{"formula": "SnO2", "source": "experimental", "band gap [eV]": 3.8}
{"formula": "Bi2S3 (orthorhombic, direct, 300 K)", "source": "experimental", "band gap [eV]": 1.3}